Reported measurements

Q: What heat of fusion has been measured for FeCl2 (trigonal)?
A: 43.01 kJ/mol.

Q: What heat of fusion has been measured for V (bcc)?
A: 23 kJ/mol.

Q: What heat of fusion has been measured for I2?
A: 15.27 kJ/mol.

Task: give the experimental result for Co (γ).
Answer: heat of fusion 16 kJ/mol

Task: give the experimental result for K2B4O7 (derived from crystal and glass calorimetric data).
Answer: heat of fusion 104.5 kJ/mol

Q: What heat of fusion has been measured for ZnBr2?
A: 15.7 kJ/mol.

Task: give the experimental result for N2O5 (solid).
Answer: heat of fusion 34.64 kJ/mol

Q: What heat of fusion has been measured for Mo?
A: 37.48 kJ/mol.

Q: What heat of fusion has been measured for Nd?
A: 7.113 kJ/mol.

Task: give the experimental result for Al.
Answer: heat of fusion 10.66 kJ/mol

Q: What heat of fusion has been measured for MnBr2 (P-3m1, C6)?
A: 33.47 kJ/mol.

Task: give the experimental result for Pb (fcc).
Answer: heat of fusion 4.81 kJ/mol

Task: give the experimental result for Ag2S.
Answer: heat of fusion 7.9 kJ/mol

Task: give the experimental result for NiCl2.
Answer: heat of fusion 77 kJ/mol

Task: give the experimental result for V2O5.
Answer: heat of fusion 64.85 kJ/mol

Q: What heat of fusion has been measured for Au?
A: 12.69 kJ/mol.